Experiment gives Mg2SiO4 (Pnma, forsterite, Si-O(2) bond, for Si-O, 1873 K) a bond length of 1.647 Å.

Experiment gives Mg2Zn11 (Mg2Zn11 type, cP39, for Mg-Mg) a bond length of 3.08 Å.

Experiment gives Tb (P63/mmc, α (hcp), mean over the 12 nearest neighbours, for Tb-Tb, 298 K) a bond length of 3.57 Å.

Experiments find that Al2SiO5 (Pnnm, andalusite, mean, tetrahedral Si site, for Si-O) has a bond length of 1.631 Å.

Experiments find that NH4Cl (Fm-3m, rock-salt, distance between ion centres, for NH4-Cl) has a bond length of 3.27 Å.

Experiment gives XeOTeF4(OH)(HF)AsF6 (P-1, for Xe-O, 117 K) a bond length of 1.962 Å.

Experiments find that CdI2 (CdI2 type, for Cd-I) has a bond length of 2.99 Å.

Experiments find that Mn0.97Fe0.03CoSi (Pnma, powder, TiNiSi type, d1, one of two nearest Mn-Mn distances, for Mn-Mn, 298 K) has a bond length of 3.128 Å.

Experiment gives SrSn2.05Pb0.95 (P63/mmc, PuAl3 type, shortest Sn-Sn, within h layer, for Sn-Sn) a bond length of 3.029 Å.

Experiment gives Zn3(BO3)2 (C2/c, monoclinic, B(1)-O(3), for B-O) a bond length of 1.37 Å.

Experiment gives NbAs2 (NbAs2 type, monoclinic, for As-As) a bond length of 2.45 Å.

Experiments find that Mg2SiO4 (Imma, beta (modified spinel), mean, M3 octahedron, for Mg-O) has a bond length of 2.089 Å.

Experiments find that K8Nb7P7O39 (P-1, shortest at P2 site, average structure of modulated phase, for P-O, 293 K) has a bond length of 1.48 Å.

Experiments find that PdSb (P63/mmc, NiAs type, for Pd-Sb) has a bond length of 2.73 Å.

Experiments find that AlN (P63mc, wurtzite, longer of two bond lengths, for Al-N) has a bond length of 1.917 Å.

Experiments find that AgO (monoclinic, Ag(I)-O distance, for Ag-O) has a bond length of 2.18 Å.